- FeO(OH) (goethite, specific gravity): density (experimental) 4.4 g/cm³
- SiO2 (quartz, natural gem with fibrous inclusions): density (experimental) 2.66 g/cm³
- PbMoO4 (wulfenite, approximate, from specific gravity): density (experimental) 6.8 g/cm³
- NaFe3Al6(Si6O18)(BO3)3(OH)4 (schorl tourmaline): density (experimental) 3.2 g/cm³
- Y0.5Pr1.5PbSi2S8 (trigonal, calculated from X-ray cell): density (experimental) 4.2076 g/cm³
- CaSeO4 (I41/a, tetragonal): density (experimental) 3.93 g/cm³
- Ni (at 273 or 293 K): density (experimental) 8.9 g/cm³
- LiAsO3 (C2/c): density (experimental) 3.66 g/cm³